Reported measurements

In the laboratory, KBrO3 (298 K) shows a standard entropy of 35.65 cal/(mol K).